Measured properties

According to lab measurements, Ca (α, 298 K) has a standard entropy of 41.6 J/(mol K).
In the laboratory, PuSe (298 K) shows a standard entropy of 92.1 J/(mol K).
According to lab measurements, MgBr2(H2O)6 (C2/m, monoclinic, 298.15 K) has a standard entropy of 397 J/(mol K).
In the laboratory, Na2S2O3(H2O)5 (298.15 K) shows a standard entropy of 372 J/(mol K).
In the laboratory, Cs (298 K) shows a standard entropy of 83 J/(mol K).
In the laboratory, BaCO3 (Pnma, witherite, 298.15 K) shows a standard entropy of 112.1 J/(mol K).
According to lab measurements, SbO2 (298 K) has a standard entropy of 63.64 J/(mol K).
According to lab measurements, CuSeO4(H2O)5 (derived from formation enthalpy and Gibbs energy, 298 K) has a standard entropy of 312.8 J/(mol K).
According to lab measurements, TiO2 (I41/amd, anatase, 298.15 K) has a standard entropy of 49.9 J/(mol K).
In the laboratory, W (298 K) shows a standard entropy of 32.618 J/(mol K).
According to lab measurements, TiC (298 K) has a standard entropy of 24.2 J/(mol K).
In the laboratory, KBF4 (orthorhombic, 298 K) shows a standard entropy of 130 J/(mol K).